| compound | linear thermal expansion coefficient [10⁻⁶/K], experimental |
|---|---|
| Sr5(PO4)3F (hexagonal, along a) | 9.5 |